## WB (β, orthorhombic)
Experimental results
melting point: 2665 °C

## GdTe (cubic)
Experimental results
melting point: 1887 °C